Measured properties

Experiments find that MgI2 (P-3m1, 298 K) has a heat capacity of 75 J/(mol K). Experiments find that ZnS has a heat capacity of 45 J/(mol K). Experiments find that Mg2SiO4 (Pnma, forsterite, 298 K) has a heat capacity of 118 J/(mol K). Experiment gives MnTe (interpolated from measurements, near the magnetic heat capacity maximum, 300 K) a heat capacity of 77 J/(mol K). Experiment gives Th (mean over the range, 273 to 373 K) a heat capacity of 27 J/(mol K). Experiment gives Cu (300 K) a heat capacity of 24 J/(mol K). Experiments find that NH4N(NO2)2 (solid) has a heat capacity of 223 J/(mol K). Experiments find that LiYF4 (I41/a) has a heat capacity of 136 J/(mol K). Experiment gives InP (cubic) a heat capacity of 45 J/(mol K). Experiments find that Rb (273 K) has a heat capacity of 30 J/(mol K). Experiment gives CuO (C2/c, tenorite, 298 K) a heat capacity of 42 J/(mol K). Experiment gives Ag2S (polycrystal, 300 K) a heat capacity of 74 J/(mol K). Experiments find that Rb (298 K) has a heat capacity of 31 J/(mol K). Experiment gives PbMoO4 a heat capacity of 120 J/(mol K). Experiments find that CuCl2 (298.15 K) has a heat capacity of 72 J/(mol K). Experiments find that ZrSiO4 (298 K) has a heat capacity of 99 J/(mol K). Experiments find that Co (mean over 0 to 100 C, 273 to 373 K) has a heat capacity of 25 J/(mol K). Experiments find that Al (commercially pure, 293 K) has a heat capacity of 25 J/(mol K). Experiment gives CdSe (P63mc, wurtzite (α), 298.15 K) a heat capacity of 49 J/(mol K). Experiment gives Pt0.826Rh0.174 (nominal 90 wt% Pt, 10 wt% Rh, 273 K) a heat capacity of 26 J/(mol K). Experiments find that MgO (298 K) has a heat capacity of 37 J/(mol K). Experiment gives AgBr (Fm-3m, rock salt, 300 K) a heat capacity of 53 J/(mol K). Experiment gives HgO (red) a heat capacity of 44 J/(mol K). Experiment gives Cu (polycrystal, commercial purity (ETP copper), 298 K) a heat capacity of 24 J/(mol K).